Experimental results

formula & method & Schottky barrier for electrons [eV] \\
\hline
GaAs ((100) face, n-type, with Cr) & experiment & 0.77 \\
GaAs ((110) face, n-type, clean surface, with Au) & experiment & 0.88 \\
ZnO ((11-20) face, as-grown surface, ideality factor 1.33, with Ag) & experiment & 0.92 \\
InP (epitaxial contact, In-stabilized surface, with Ag) & experiment & 0.43 \\
GaN (film, 5e+17 carriers per cm³, n-type, sputtered Cu, at 100 kHz, with Cu) & experiment & 1.4 \\
ZnO ((000-1) face, remote oxygen plasma, vacuum unbroken, ideality factor 1.2, with Pd) & experiment & 0.61 \\
SiC (P63mc, 4H, annealed contact, homogeneous barrier from Tung's model, with W) & experiment & 1.3 \\
SiC (P63mc, (0001) face, 4H, as deposited, with Ni) & experiment & 1.6 \\
ZnO (conductive epoxy contact (Epo-Tek H20E) on microwire, effective zero-bias barrier, ideality factor 1.42, with Ag, 298 K) & experiment & 0.72 \\
GaN (chemically cleaned, air-exposed surface, with Cr) & experiment & 0.53 \\
ZnO (film, N-doped, Zn-polar, grown at 400 C, ideality factor 3.2, with Au) & experiment & 0.55 \\
GaP (n-type, highest reported value, with Cu, 300 K) & experiment & 1.2 \\
SrTiO3 (film, approximate, with Ru) & experiment & 1.5 \\
ZnO (acid etched, with Pd) & experiment & 0.59 \\
GaAs (film, (100) face, undoped MBE film, As-stabilised c(2x8) surface, with Ag) & experiment & 0.83 \\
Si (n-type, with Al, 300 K) & experiment & 0.72 \\
SiC (P63mc, 6H, n-type, cleaved in vacuum, with Ag) & experiment & 1.4 \\
CdSe (with Cu, 300 K) & experiment & 0.33 \\
Ge ((100) face, n-type Sb-doped, ideality factor 1.51, with Au, 298 K) & experiment & 0.63 \\
CdS (chemically prepared surface, with Pt, 298 K) & experiment & 1.2 \\
In0.52Al0.48As (n-type, Ti/Pt/Au metal stack, with Ti) & experiment & 0.82 \\
SiC (film, (0001) face, 9e+16 carriers per cm³, 6H, n-type epitaxial layer, Si face, extrapolated to 0 K, with Au, 0 K) & experiment & 1.6 \\
Si (chemically prepared surface, with Mo, 300 K) & experiment & 0.57 \\
SiO2 (amorphous, film, SiO2 electron affinity taken as 0.9 eV, with Mg) & experiment & 2.3 \\
Si ((111) face, laterally homogeneous, image-force corrected, with FeSi2) & experiment & 0.98 \\
GaAs (n-type, highest reported value, with Au, 300 K) & experiment & 1.1 \\
Si ((100) face, n-type, 2x1 surface, Pb adlayer deposited at room temperature, with Pb, 298 K) & experiment & 0.87 \\
Si (n-type, highest reported value, with CoSi) & experiment & 0.68 \\
Si ((111) face, n-type, chemically prepared surface with residual oxide, after aging, with Pb) & experiment & 0.41 \\
SiC (n-type; average where reported values spread, with Pd, 300 K) & experiment & 1.2 \\
Si ((111) face, intimate contact on vacuum-cleaved surface, with Pb) & experiment & 0.61 \\
Si ((111) face, type-A epitaxial interface, thick (700-1000 A) silicide, flat-band, with NiSi2) & experiment & 0.65 \\